Values from experiment

composition & method & ferroelectric Curie temperature [K] \\
\hline
K0.95Li0.05Ta0.44Nb0.56O3 (cooling run, unpoled) & experiment & 410 \\
Cd2Nb2O7 (pyrochlore) & experiment & 185 \\
K0.95Li0.05Ta0.31Nb0.69O3 (thermal expansion anomaly) & experiment & 435 \\
Tl2ZnI4 (P21/m to P21, along b) & experiment & 209 \\
CdSc0.5Nb0.5O3 & experiment & 703 \\
(NH4)2SO4 & experiment & 223.7 \\
HBr (Cmc21, orthorhombic Bb2_1m) & experiment & 90 \\
KH2PO4 & experiment & 122.7 \\
KNb0.94Ta0.06O3 & experiment & 656 \\
KTiOAsO4 & experiment & 1153 \\
TlGaSe2 (doped with 0.5% Fe) & experiment & 108 \\
NaNO2 (ferroelectric to antiferroelectric transition; paraelectric above 438 K) & experiment & 436 \\
SrBi2Ta2O9 & experiment & 570 \\
LiTaO3 (stoichiometric composition) & experiment & 963 \\
BaTi2O5 (monoclinic, grown in air) & experiment & 752 \\
CoCr2O4 (Fd-3m, spinel, spin-spiral induced ferroelectricity) & experiment & 26 \\